Measured properties

Al6Si2O13 (ceramic, dense, fine-grained, typical value, 373 K) by measurement -> thermal conductivity 6.1 W/(m K)
Cu2SiS3 (H.T., 300 K) by measurement -> thermal conductivity 2.3 W/(m K)